K2PtCl4 (at 589 nm, in the basal plane) | experimental | refractive index 1.69
Rb2Cu(SO4)2(H2O)6 (at 431 nm, greatest principal value) | experimental | refractive index 1.5139
PbO (P4/nmm, litharge) | experimental | refractive index 2.65
Fe2O3 (at 589 nm, hematite, least principal value) | experimental | refractive index 2.91
K2MnF5(H2O) (P21/m, at 486 nm, least principal value) | experimental | refractive index 1.412
Pb5Ge3O11 (at 589 nm, middle principal value) | experimental | refractive index 2.1304
Mg3Si2O5(OH)4 (at 589 nm, chrysotile, single value) | experimental | refractive index 1.53
GeS2 (amorphous, at 532 nm) | experimental | refractive index 2.1635
Cr (film, at 2500 nm, indicative, varies with preparation) | experimental | refractive index 3.82
BaB2O4 (at 266 nm, β, along c) | experimental | refractive index 1.6161
GaP (polycrystal, at 780 nm, Se- or Te-doped, n~1e18 cm-3, 87 K) | experimental | refractive index 3.15
H2O (at 589 nm, ice, in the basal plane, 269 K) | experimental | refractive index 1.3083
NaNdSiO4 (at 589 nm, middle principal value) | experimental | refractive index 1.889
MgSO4(H2O) (at 589 nm, kieserite, least principal value, 298 K) | experimental | refractive index 1.523
Fe(SO4)Cl(H2O)6 (P21/c, at 589 nm, xitieshanite, greatest principal value) | experimental | refractive index 1.628
BeSO4(H2O)4 (at 656 nm, along c) | experimental | refractive index 1.4299
Rb2Ni(SO4)2(H2O)6 (at 671 nm, middle principal value) | experimental | refractive index 1.4933
S (at 589 nm, α, middle principal value) | experimental | refractive index 2.04
Mg3B2(OH)6(PO4)2(H2O)6 (at 589 nm, lueneburgite, New Mexico specimen, middle principal value) | experimental | refractive index 1.541
K5Nd(MoO4)4 (R-3m, palmierite, along c) | experimental | refractive index 1.787
MgF2 (infrared) | experimental | refractive index 1.35
KCl (at 589.3 nm, sylvite, relative to air, 291 K) | experimental | refractive index 1.4904
Al2O3 (at 4000 nm, sapphire) | experimental | refractive index 1.67
Fe(SO4)(OH)(H2O)5 (R-3, at 589 nm, fibroferrite, in the basal plane) | experimental | refractive index 1.513
MgF2 (film, visible light) | experimental | refractive index 1.38
Ti (at 4762 nm) | experimental | refractive index 5.5
SrF2 (at 300 nm, cubic) | experimental | refractive index 1.459
ZrSiO4 (zircon) | experimental | refractive index 1.95
ZnS (P63mc, at 2000 nm, wurtzite, in the basal plane) | experimental | refractive index 2.26
GeSe4 (amorphous, at 8000 nm) | experimental | refractive index 2.4071
LiNbO3 (film, at 632.8 nm, single-crystal film on c-LiTaO3, in the basal plane) | experimental | refractive index 2.288
CaF2 (fluorite, visible, relative to air) | experimental | refractive index 1.43